As2S3 (amorphous, film, spin-coated from ethanolamine solution, UV annealed 3 h, As-rich by EDX, Tauc extrapolation) | experimental | optical gap 2.3 eV
Ag2In2SiS6 (200 K) | experimental | optical gap 2.1 eV
BaBi4Ti4O15 (orthorhombic Aurivillius, direct, UV-vis absorption) | experimental | optical gap 3.2 eV
ZnO (film, doped with 1.5 at% In, spray-deposited, Burstein-Moss shifted) | experimental | optical gap 3.3 eV
C0.75H0.25 (amorphous, film, a-C:H, rf-PECVD) | experimental | optical gap 0.9 eV
CdS (film, chemical bath deposited on glass) | experimental | optical gap 2.4 eV
NaCl (mostly optical values, may exceed electronic gap) | experimental | optical gap 7.3 eV
WO3 (powder, diffuse reflectance Tauc plot, 298 K) | experimental | optical gap 2.8 eV
InP (approximate transmission edge) | experimental | optical gap 1.2 eV
ZnO (powder, microparticle powder, approximate value, same before and after laser melting, diffuse reflectance) | experimental | optical gap 3.2 eV
Al0.2Ga0.8N (film, n-type, on sapphire, transmission cut-off near 320 nm, optical transmission, 298 K) | experimental | optical gap 3.9 eV
InN (P63mc, film, 3e+18 carriers per cm³, wurtzite, n-type, absorption edge at Fermi wave vector, includes Burstein-Moss shift, spectroscopic ellipsometry, in the basal plane) | experimental | optical gap 0.7 eV